| compound | Curie temperature [K], experimental |
|---|---|
| Fe82B18 (amorphous) | 617 |
| SrFe12O19 (M-type hexaferrite) | 733 |
| Co0.92Fe0.08 (fcc) | 1300 |
| BaFe12O19 (P63/mmc, magnetoplumbite, crystal-oriented sample, magnetization perpendicular to c, in the basal plane) | 726.3 |
| Gd1.141Fe4B4 | 24 |
| LaMnO3 (film, approximate, strained on SrTiO3 (001)) | 145 |
| Fe0.513Co0.487 (50 mass% Co) | 1253 |
| YFe10.6V1.4 (I4/mmm, ThMn12 type) | 577 |